- ZnSO4 (rhombic, 298 K): formation enthalpy (lab-measured) -981.4 kJ/mol
- CrS (C2/c, monoclinic, 298 K): formation enthalpy (lab-measured) -155.65 kJ/mol
- Sb2Se3 (derived from enthalpy of mixing at 935 K, 298.15 K): formation enthalpy (lab-measured) -133 kJ/mol
- TiO2 (anatase): formation enthalpy (lab-measured) -941.4 kJ/mol